Measured properties

By experiment, one obtains for LaNi3Cu2 (polycrystal, Haucke compound, calorimetric) a Debye temperature of 349.3 K.
Measurements on W (Im-3m, bcc) yield a Debye temperature of 400 K.
By experiment, one obtains for Ge (limit T to 0 K, calorimetric) a Debye temperature of 373 K.
By experiment, one obtains for KCl (Fm-3m) a Debye temperature of 235 K.
Measurements on Na (194.4 K) yield a Debye temperature of 140 K.
By experiment, one obtains for Ni (Debye fit where heat capacity is half the Dulong-Petit value, calorimetric) a Debye temperature of 375 K.
By experiment, one obtains for C (graphite, from liquid-helium-range heat capacity, calorimetric) a Debye temperature of 420 K.
Measurements on Rb (from data between half the Debye temperature and the Debye temperature, calorimetric) yield a Debye temperature of 63 K.
Measurements on Ba8Zn5.7Ge40 (0.3 framework vacancies per cell, resistivity) yield a Debye temperature of 210 K.
Measurements on As2O3 (at T about half the Debye temperature, calorimetric) yield a Debye temperature of 140 K.
By experiment, one obtains for Ge (low-temperature limit, calorimetric) a Debye temperature of 366 K.
By experiment, one obtains for Ta0.40W0.60 (Im-3m, A2 (bcc), low-temperature limit, calorimetric) a Debye temperature of 317 K.
By experiment, one obtains for Bi6Cu2Se3.6Cl0.4O6 (polycrystal, elastic) a Debye temperature of 206 K.
By experiment, one obtains for Bi2Te3 (R-3m, 0 K) a Debye temperature of 164.9 K.
By experiment, one obtains for Si (Fd-3m, diamond cubic, from low-temperature heat capacity, calorimetric) a Debye temperature of 647 K.
Measurements on KI (from specific heat between 1/2 and 3/4 of the Debye temperature, calorimetric) yield a Debye temperature of 175 K.